Values from experiment

Measurements on Mg2Er8(SiO4)6O2 (P63/m, apatite) yield a unit cell of a = 9.28 Å, c = 6.58 Å.